The gap is 2.62 eV for Nd₄(GeS₄)₃ and 0 eV for SmMo₆S₈.